{"formula": "Fe (ingot iron, approximate average value, 277 K)", "source": "measured", "density [g/cm³]": 7.9}
{"formula": "FeIn2S4 (Fd-3m, indite (thiospinel))", "source": "measured", "density [g/cm³]": 4.588}
{"formula": "Pt0.823Ru0.177 (from specific gravity)", "source": "measured", "density [g/cm³]": 19.8}
{"formula": "(NH4)2SeS2O6 (P21/c, monoclinic)", "source": "measured", "density [g/cm³]": 2.19}
{"formula": "Ni80P20 (amorphous)", "source": "measured", "density [g/cm³]": 8}
{"formula": "V (given as specific gravity)", "source": "measured", "density [g/cm³]": 5.96}
{"formula": "Mg65Cu25Tb10 (amorphous)", "source": "measured", "density [g/cm³]": 3.979}
{"formula": "Na9Sb(Ge2S6)2 (monoclinic, calculated from X-ray cell)", "source": "measured", "density [g/cm³]": 2.905}
{"formula": "Y1.896Zr0.052O2.948 (5.2 mol% ZrO2 in Y2O3)", "source": "measured", "density [g/cm³]": 5.057}
{"formula": "ZnCr2S4 (Fd-3m, kalininite)", "source": "measured", "density [g/cm³]": 4.04}
{"formula": "SiC (theoretical density)", "source": "measured", "density [g/cm³]": 3.21}
{"formula": "C (Fd-3m, diamond, natural type IIa, 298 K)", "source": "measured", "density [g/cm³]": 3.52}